{"formula": "CdSe (hexagonal, along c, 298 K)", "source": "experimental", "electronic permittivity": 6.2}
{"formula": "VO2", "source": "experimental", "electronic permittivity": 9.7}
{"formula": "NaCl", "source": "experimental", "electronic permittivity": 2.25}
{"formula": "GaP", "source": "experimental", "electronic permittivity": 9.08}
{"formula": "MgO (square of refractive index)", "source": "experimental", "electronic permittivity": 2.95}
{"formula": "EuSe", "source": "experimental", "electronic permittivity": 5}
{"formula": "LiF (square of refractive index)", "source": "experimental", "electronic permittivity": 1.92}
{"formula": "SiC (F-43m, 3C, 300 K)", "source": "experimental", "electronic permittivity": 6.52}
{"formula": "LiF", "source": "experimental", "electronic permittivity": 1.96}
{"formula": "NaI", "source": "experimental", "electronic permittivity": 3.08}
{"formula": "LiF (Fm-3m, rocksalt, long-wavelength electronic)", "source": "experimental", "electronic permittivity": 1.92}
{"formula": "Sn (Fd-3m, α)", "source": "experimental", "electronic permittivity": 20}
{"formula": "LiNbO3 (at 500 nm, square of index near 500 nm, not long-wavelength limit, along c)", "source": "experimental", "electronic permittivity": 4.84}
{"formula": "GaN (from refractive index squared)", "source": "experimental", "electronic permittivity": 5.47}
{"formula": "PbSe (298 K)", "source": "experimental", "electronic permittivity": 22.9}
{"formula": "PbTe (5e+17 carriers per cm³, p-type, 77 K)", "source": "experimental", "electronic permittivity": 38.5}
{"formula": "LiF (290 K)", "source": "experimental", "electronic permittivity": 1.93}
{"formula": "InAs (cubic)", "source": "experimental", "electronic permittivity": 12.25}
{"formula": "Sb2S3 (in the basal plane, 320 K)", "source": "experimental", "electronic permittivity": 7.2}
{"formula": "Ta2O5", "source": "experimental", "electronic permittivity": 4.84}
{"formula": "AgGaS2 (I-42d, chalcopyrite)", "source": "experimental", "electronic permittivity": 5.7}
{"formula": "BN (zincblende)", "source": "experimental", "electronic permittivity": 4.5}
{"formula": "KCl (Fm-3m, sylvite, at optical frequencies, natural mineral)", "source": "experimental", "electronic permittivity": 2.2}
{"formula": "ZnSe (F-43m, zincblende)", "source": "experimental", "electronic permittivity": 5.7}